Reported measurements

- Ni3S4 (Fd-3m, polydymite): density (measured) 4.7 g/cm³
- Zn (initial density of shock-wave samples): density (measured) 7.1 g/cm³
- MnTi2O4 (Fd-3m, spinel): density (measured) 4.5 g/cm³
- CdHg4O4(CrO4) (Pbca, X-ray density, 298 K): density (measured) 8.5 g/cm³
- Mo (Im-3m, bcc, 293 K): density (measured) 10 g/cm³
- B4C (ceramic, technical ceramic): density (measured) 2.5 g/cm³
- SiO2 (amorphous, vitreous, vitreous silica, code AQ): density (measured) 2.2 g/cm³
- NaBa2SnS4Cl (tetragonal, calculated from X-ray cell): density (measured) 4 g/cm³
- Ni78.9P21.1 (amorphous): density (measured) 7.9 g/cm³
- Ca55Mg25Cu20 (amorphous): density (measured) 2.2 g/cm³
- CaSO4 (anhydrite, specific gravity of mineral): density (measured) 3 g/cm³
- Y5S7: density (measured) 4.2 g/cm³
- PbSnS2: density (measured) 6.4 g/cm³
- Nd2Hf2O7: density (measured) 8.4 g/cm³
- Na8Al6Si6O24Cl2 (sodalite): density (measured) 2.2 g/cm³
- K2Ca2Cu(SO4)4(H2O)2 (leightonite, specific gravity): density (measured) 3 g/cm³
- SrI2(H2O)6 (hexagonal, 298 K): density (measured) 2.7 g/cm³
- Ti (coarsely rounded value): density (measured) 4.5 g/cm³
- Y2Si2O7 (α, theoretical (X-ray) density): density (measured) 4.2 g/cm³
- Mn23.1Pd53.9P23 (amorphous): density (measured) 8.8 g/cm³
- AuSn (P63/mmc, NiAs type): density (measured) 12 g/cm³
- K2ZrSi3O9 (P63/m, wadeite, calculated from X-ray cell): density (measured) 3.2 g/cm³
- CaY2Mg2Ge3O12 (Ia-3d, garnet): density (measured) 4.8 g/cm³
- FeS2 (marcasite): density (measured) 4.8 g/cm³
- KZr2(PO4)3 (X-ray density): density (measured) 3.2 g/cm³
- Fe79B16Si5 (amorphous): density (measured) 7.3 g/cm³
- Pt (Fm-3m, fcc, calculated density, presumably from X-ray cell): density (measured) 21 g/cm³
- ZrN: density (measured) 7.3 g/cm³
- MgTiO3 (geikielite): density (measured) 4 g/cm³
- YSi2 (tetragonal, theoretical density): density (measured) 4.4 g/cm³
- Fe0.95O (wüstite, 293 K): density (measured) 5.7 g/cm³
- Rh5B4 (hexagonal, theoretical density from lattice): density (measured) 9.6 g/cm³